Laboratory data

TaN (hexagonal, atomization enthalpy at 298 K, 298 K) by measurement -> cohesive energy 7.8 eV per atom
I (enthalpy of atomisation from standard state, 298 K) by measurement -> cohesive energy 1.1 eV per atom